Reported measurements

Experiments find that Fe1.6Mg0.4SiO4 (olivine, 1073 K) has a volume thermal expansion coefficient of 34 10⁻⁶/K.
Experiments find that PbS (Fm-3m, rocksalt, from cation octahedron volume) has a volume thermal expansion coefficient of 66 10⁻⁶/K.
Experiment gives KCl (78 to 287 K) a volume thermal expansion coefficient of 89 10⁻⁶/K.
Experiments find that BiI3 (194 to 290 K) has a volume thermal expansion coefficient of 160 10⁻⁶/K.
Experiment gives TiO2 (I41/amd, anatase, 1173 K) a volume thermal expansion coefficient of 22 10⁻⁶/K.
Experiment gives Th (100 K) a volume thermal expansion coefficient of 26 10⁻⁶/K.
Experiments find that Sb (rhombohedral, from measured linear coefficients, 273 to 833 K) has a volume thermal expansion coefficient of 28 10⁻⁶/K.
Experiments find that MgO (Fm-3m, periclase, from linear fit to measured volumes, 1000 K) has a volume thermal expansion coefficient of 36 10⁻⁶/K.
Experiments find that CaAl2O4 (300 K) has a volume thermal expansion coefficient of 10 10⁻⁶/K.
Experiments find that Rh (three times linear coefficient) has a volume thermal expansion coefficient of 26 10⁻⁶/K.
Experiment gives Pb0.8La0.2TiO3 (powder, cubic perovskite, above 130 C, approximate composition) a volume thermal expansion coefficient of 38 10⁻⁶/K.
Experiments find that CaFeSiO4 (Fe-monticellite, 673 K) has a volume thermal expansion coefficient of 32 10⁻⁶/K.